Measured properties

When YBa2Cu3O6 (P4/mmm, powder, tetragonal, Y-O2 bond, for Y-O, 296 K) is measured, the bond length is 2.398 Å.

Researchers measured PbO (Pca21, for Pb-O) and found that its bond length is 2.18 Å.

When Sr2P2O7 (Pnma, α, mean over first nine-coordinated metal site, for Sr-O, 298 K) is measured, the bond length is 2.68 Å.

Researchers measured Ne (Fm-3m, A1 (fcc), measured below 0 C, for Ne-Ne) and found that its bond length is 3.155 Å.

When Ca2As (I4/mmm, tetragonal, for Ca-As) is measured, the bond length is 3 Å.

Researchers measured PtP2 (pyrite type, for P-P, 298 K) and found that its bond length is 2.22 Å.

Researchers measured BaHCr2PO10(H2O) (Cr(1), O bridging to P, for Cr-O) and found that its bond length is 1.826 Å.

When CaAl4Si2O10(OH)2 (margarite, mean of four bonds, tetrahedral Al site T1, for Al-O) is measured, the bond length is 1.747 Å.

Researchers measured Co3BO5 (Pbam, ludwigite, for B-O) and found that its bond length is 1.384 Å.

When Na2MnCl4 (Pbam, Sr2PbO4 type, shortest of the Na-Cl distances, for Na-Cl) is measured, the bond length is 2.799 Å.

Researchers measured Pd4Se (P-421c, tetragonal, for Pd-Se) and found that its bond length is 2.46 Å.

When AgAuTe4 (sylvanite, shortest of distorted octahedron, for Au-Te) is measured, the bond length is 2.69 Å.

When YBa2Cu3O6.91 (Pmmm, orthorhombic, Y-O(2), for Y-O) is measured, the bond length is 2.378 Å.

Researchers measured V2O5 (orthorhombic, shortest V-O bond, along vertical axis, for V-O) and found that its bond length is 1.58 Å.

When CaCO3 (Pnma, aragonite, for C-O) is measured, the bond length is 1.287 Å.

When Cr (Im-3m, bcc, listed as atomic diameter, for Cr-Cr) is measured, the bond length is 2.498 Å.